{"formula": "C (graphite, graphitized carbon black, initial differential heat, approximate, for n-propanol)", "source": "measured", "heat of adsorption [kcal/mol]": 8.1}
{"formula": "Fe ((110) face, initial, low coverage, for H2)", "source": "measured", "heat of adsorption [kcal/mol]": 26}
{"formula": "W (for O2)", "source": "measured", "heat of adsorption [kcal/mol]": 193}